Measured properties

Experiment gives WOBr4 (I4) a unit cell of a = 9.002 Å, c = 3.935 Å. Experiment gives K2(VO2)(PO4) a unit cell of a = 6.863 Å, b = 13.479 Å, c = 7.505 Å. Experiment gives CeC2 (body-centred tetragonal) a unit cell of a = 3.878 Å, c = 6.488 Å. Experiments find that YBa2Cu3O6.9 (Y-1212 (123)) has a unit cell of a = 3.819 Å, b = 3.883 Å, c = 11.669 Å. Experiment gives CoLiPO4 (olivine type, Pnma setting) a unit cell of a = 10.2 Å, b = 5.92 Å, c = 4.69 Å. Experiment gives YbIn2S4 (orthorhombic, subcell) a unit cell of a = 10.4 Å, b = 10.52 Å, c = 6.18 Å. Experiments find that ErB100 (cubic) has a unit cell of a = 23.428 Å. Experiments find that RuAs2 (loellingite, 298 K) has a unit cell of a = 5.43 Å. Experiment gives Cs2ErCl5 (powder, Cs2DyCl5 type) a unit cell of a = 15.191 Å, b = 9.499 Å, c = 7.442 Å. Experiment gives Cu0.5(OH)0.5(VO)(PO4)(H2O)2 (3D triclinic) a unit cell of a = 7.012 Å, b = 12.647 Å, c = 6.302 Å. Experiments find that Mg9Si4O16F2 (clinohumite) has a unit cell of a = 13.68 Å, b = 4.75 Å, c = 10.27 Å. Experiments find that TiN (cF8) has a unit cell of a = 4.25 Å. Experiments find that KCdCl3 (E24) has a unit cell of a = 8.78 Å, b = 14.56 Å, c = 3.99 Å. Experiment gives Sr(Co0.5Mo0.5)O3 (perovskite) a unit cell of a = 3.937 Å, c = 3.976 Å. Experiment gives CaFeSi2O6 (hedenbergite) a unit cell of a = 9.852 Å, b = 9.031 Å, c = 5.242 Å. Experiments find that LaMnO3 (film, pseudocubic, fully strained on SrTiO3 (001)) has a unit cell of c = 3.95 Å. Experiments find that AgTlPbAs2S5 (hatchite, triclinic) has a unit cell of b = 7.84 Å. Experiments find that KZnBr3(H2O)2 (α, monoclinic) has a unit cell of a = 6.71 Å, b = 12.42 Å, c = 13.02 Å. Experiment gives Tl2Ba2CuO6 (Tl-2201, nominal formula, Tl:Ba:Cu = 0.6:0.628:0.372) a unit cell of a = 3.861 Å, c = 23.133 Å. Experiment gives Au0.5Cu0.45Ga0.05 (AuCu-III, Au2CuZn type) a unit cell of a = 8.92 Å, b = 4.56 Å, c = 2.83 Å. Experiment gives GeP5 (R-3m, arsenic type, disordered) a unit cell of a = 3.457 Å, c = 10.001 Å. Experiments find that Pt3Ti (Pm-3m, L1_2, 298 K) has a unit cell of a = 3.898 Å. Experiments find that CeAl4 (I4/mmm, D1_3) has a unit cell of a = 4.37 Å, c = 10.1 Å. Experiments find that Ag2MoO4 (spinel type) has a unit cell of a = 9.313 Å. Experiments find that LaOI (P4/nmm, PbFCl type) has a unit cell of a = 4.14 Å, c = 9.13 Å. Experiments find that MgAl2(PO4)2(OH)2 (lazulite) has a unit cell of a = 7.151 Å. Experiment gives Li (Im-3m, bcc, isotope 6Li, 298 K) a unit cell of a = 3.511 Å. Experiment gives NbO (NaCl type, defect or distorted structure) a unit cell of a = 4.21 Å. Experiment gives Ga2Sn2S5 (orthorhombic) a unit cell of a = 12.428 Å. Experiment gives UAlNi (P-62m, Fe2P type) a unit cell of c = 4.005 Å. Experiments find that Pu (δ', tetragonal, face-centred cell, 738 K) has a unit cell of a = 4.701 Å, c = 4.489 Å. Experiment gives K2LiPdF6 (I4/mmm, tetragonal, low-temperature form, below 200 K; F-centred cell) a unit cell of a = 8.024 Å, c = 8.234 Å.